Reported measurements

Sn (I41/amd, β (white)) | experimental | linear thermal expansion coefficient 21.2 10⁻⁶/K
SiC (mean linear, 273 to 1273 K) | experimental | linear thermal expansion coefficient 4.7 10⁻⁶/K
Dy (polycrystal, recommended, calculated from single-crystal expansion data, 293 K) | experimental | linear thermal expansion coefficient 9.6 10⁻⁶/K
SiC (P63mc, 6H, along a, 300 to 350 K) | experimental | linear thermal expansion coefficient 3.2 10⁻⁶/K
Fe2O3 (R-3c, hematite, along c, 313 K) | experimental | linear thermal expansion coefficient 7.61 10⁻⁶/K
Zr2SnC | experimental | linear thermal expansion coefficient 8.3 10⁻⁶/K
ThO2 (298 to 1973 K) | experimental | linear thermal expansion coefficient 10.43 10⁻⁶/K
Al2O3 (R-3c, corundum, mean linear coefficient, alpha_1000) | experimental | linear thermal expansion coefficient 8.6 10⁻⁶/K
Pt (linear term at 0 C of quadratic fit to measured length, 273 K) | experimental | linear thermal expansion coefficient 8.868 10⁻⁶/K
Al (99.996% purity, 293 to 373 K) | experimental | linear thermal expansion coefficient 24.6 10⁻⁶/K
BiFeO3 (film, out-of-plane, polycrystalline film on Pt/Si substrate, under in-plane compressive stress) | experimental | linear thermal expansion coefficient 19 10⁻⁶/K
U (α, orthorhombic, along [100], 298 to 398 K) | experimental | linear thermal expansion coefficient 21.17 10⁻⁶/K
Mo (polycrystal, as-rolled) | experimental | linear thermal expansion coefficient 4.81 10⁻⁶/K
Si (400 K) | experimental | linear thermal expansion coefficient 3.25 10⁻⁶/K
TaC (fcc) | experimental | linear thermal expansion coefficient 6.29 10⁻⁶/K
Sn (tetragonal) | experimental | linear thermal expansion coefficient 20.7 10⁻⁶/K
W2C (P63/mmc, Fe2N type) | experimental | linear thermal expansion coefficient 3.84 10⁻⁶/K
Al2O3 (ceramic, 99.5% alumina substrate, typical value) | experimental | linear thermal expansion coefficient 6.7 10⁻⁶/K
Si3N4 (P63/m, β, 298 to 1273 K) | experimental | linear thermal expansion coefficient 3 10⁻⁶/K
Cr2N (approximate value, 294 to 477 K) | experimental | linear thermal expansion coefficient 5.9 10⁻⁶/K
RbI (300 K) | experimental | linear thermal expansion coefficient 39.5 10⁻⁶/K
CaCO3 (Pnma, aragonite, along acute bisector of optic axes, 313 K) | experimental | linear thermal expansion coefficient 34.6 10⁻⁶/K
FeO (possibly elevated) | experimental | linear thermal expansion coefficient 12.2 10⁻⁶/K
TaC (mean over a temperature range) | experimental | linear thermal expansion coefficient 6.3 10⁻⁶/K
Eu2O3 (293 to 1273 K) | experimental | linear thermal expansion coefficient 10.3 10⁻⁶/K
Y2SiO5 (along b, 300 K) | experimental | linear thermal expansion coefficient 6.3 10⁻⁶/K
Al2O3 (ceramic, 99.5% purity, 298 to 473 K) | experimental | linear thermal expansion coefficient 6.9 10⁻⁶/K
Ta (99.5% pure) | experimental | linear thermal expansion coefficient 6.5 10⁻⁶/K
Ca0.5Sr0.5Zr4P6O24 (298 to 773 K) | experimental | linear thermal expansion coefficient 1.6 10⁻⁶/K
BaS (298 to 1273 K) | experimental | linear thermal expansion coefficient 12 10⁻⁶/K
La2S3 (I-43d, γ, Th3P4-defect structure) | experimental | linear thermal expansion coefficient 9.9 10⁻⁶/K
NiSi2 | experimental | linear thermal expansion coefficient 16 10⁻⁶/K